As measured, Ag (at 200 nm, 298 K) is found to have an extinction coefficient of 1.247.

As measured, PbTe (at 632 nm, 298 K) is found to have an extinction coefficient of 3.

As measured, Pb (at 4000 nm) is found to have an extinction coefficient of 20.8.

CdS (at 225.4 nm, uniaxial (hexagonal) crystal, in the basal plane) was studied experimentally, and its extinction coefficient equals 1.55.